Laboratory data

Experiments find that Pb2(UO2)(TeO3)3 (monoclinic) has a monoclinic angle β of 91.23 °.
Experiment gives NiTi (martensite, monoclinic) a monoclinic angle β of 97.78 °.
Experiment gives Co2Al9 (D8d) a monoclinic angle β of 142.4 °.
Experiments find that Na2Ca(SO4)2(H2O)1.5 (antofagastaite) has a monoclinic angle β of 104.58 °.
Experiment gives La2Ni2O5 a monoclinic angle β of 93.859 °.
Experiment gives Sr(PO3)2 (β) a monoclinic angle β of 90.64 °.
Experiments find that Ca2Al(PO4)2OH (bearthite, monoclinic) has a monoclinic angle β of 112.57 °.
Experiments find that Na7.69Ag0.31Ge4Se10 (monoclinic) has a monoclinic angle β of 106.18 °.
Experiment gives TbNi2B2 (298 K) a monoclinic angle β of 126.9 °.
Experiment gives Cr7Se8 (defect NiAs superstructure, mC30, F2/m setting) a monoclinic angle β of 90.95 °.
Experiment gives LiFeSi2O6 (clinopyroxene) a monoclinic angle β of 110.16 °.
Experiment gives RbHg(SCN)3 (monoclinic) a monoclinic angle β of 115.2 °.
Experiments find that BaAl3Si4N9 (monoclinic) has a monoclinic angle β of 118.9 °.
Experiment gives SrTi(PO4)2 (298 K) a monoclinic angle β of 116.4 °.
Experiments find that LaTaO4 (nM (monoclinic)) has a monoclinic angle β of 101.53 °.
Experiment gives OsAsSe (arsenopyrite type, 298 K) a monoclinic angle β of 112.6 °.
Experiments find that K2Se(SO3)2 has a monoclinic angle β of 110.4 °.
Experiment gives GaTe (monoclinic, alternative cell setting with beta 45.4 deg) a monoclinic angle β of 45.4 °.
Experiment gives PrP5O14 (monoclinic I) a monoclinic angle β of 89.5 °.
Experiment gives AgFe(P2O7) (powder) a monoclinic angle β of 111.86 °.
Experiments find that NaTh2(AsO4)3 (monoclinic) has a monoclinic angle β of 99.67 °.
Experiments find that Al4(SO4)(OH)10(H2O)4 (basaluminite) has a monoclinic angle β of 122.28 °.
Experiment gives Ca3Mg3(UO2)2(CO3)6(OH)4(H2O)18 (rabbittite) a monoclinic angle β of 90 °.
Experiment gives Eu2(BN2)I (monoclinic) a monoclinic angle β of 91.215 °.